Fe (α) was studied experimentally, and its work function equals 4.48 eV.

U (mean of literature values, surface cleanliness less certain) was studied experimentally, and its work function equals 3.45 eV.

W ((433) face, 78 K) was studied experimentally, and its work function equals 4.62 eV.

As measured, Fe (α, Richardson value) is found to have a work function of 4.5 eV.